In the laboratory, Ni0.525Ga0.475 (Pm-3m, B2, for Ni, 1400 K) shows a diffusion coefficient of 4.4e-08 cm²/s.

In the laboratory, La0.8Sr0.2MnO3 (ceramic, tracer, bulk lattice component, for O, 973 K) shows a diffusion coefficient of 3.1e-16 cm²/s.